Q: What core-level binding energy has been measured for Cu (2p3/2, relative to Fermi level, for Cu)?
A: 932.8 eV.

Q: What core-level binding energy has been measured for SrMn0.98Fe0.02O3 (P63/mmc, powder, hexagonal, 2p3/2, Mn4+ component, for Mn)?
A: 643.9 eV.

Q: What core-level binding energy has been measured for Ag2Cu2O3 (film, 3d3/2, sputtered at -60 V bias, for Ag)?
A: 373.7 eV.